composition & method & refractive index \\
\hline
Na0.30Ca0.70Al1.70Si2.30O8 (at 589 nm, bytownite (plagioclase), natural mineral, minor K and Fe, greatest principal value) & experiment & 1.574 \\
KSCN (Pbcm, at 589 nm, orthorhombic, least principal value) & experiment & 1.619 \\
NH4H2PO4 (at 656.3 nm, along c) & experiment & 1.4763 \\
Li2SiO3 (at 589 nm, middle principal value) & experiment & 1.591 \\
Al(OH)3 (P21/c, at 589 nm, gibbsite, greatest principal value) & experiment & 1.595 \\
InAs (F-43m, zincblende, at the bandgap wavelength) & experiment & 3.52 \\
Ca2Mn(AsO4)2(H2O)2 (P21/c, at 589 nm, brandtite, greatest principal value) & experiment & 1.724 \\
NaNi4(CO3)3(OH)3(H2O)3 (P63, at 589 nm, kambaldaite, along c) & experiment & 1.69 \\
GdBO3 (at 589 nm, middle principal value) & experiment & 1.822 \\
Ag (at 250 nm) & experiment & 1.49 \\
Na2HPO4(H2O)7 (at 589 nm, monoclinic, single index listed) & experiment & 1.4424 \\
FeO(OH) (Pnma, at 589 nm, goethite, middle principal value) & experiment & 2.39 \\
KCr(SO4)2(H2O)12 (Pa-3, at 589 nm, alum, cubic) & experiment & 1.4814 \\
Be3Al2Si6O18 (at 589 nm, beryl, emerald variety (Cr-bearing), average, in the basal plane) & experiment & 1.583 \\
Mg3Al2(SiO4)3 (Ia-3d, at 589 nm, garnet (pyrope), pure synthetic) & experiment & 1.714 \\
Na2HPO4(H2O)7 (single value) & experiment & 1.442 \\